The bandgap is 0 eV for cobalt monoboride (CoB) and 0 eV for dicobalt silicide (Co₂Si).